composition, source, melting point [°C]
EuF3, experimental, 1276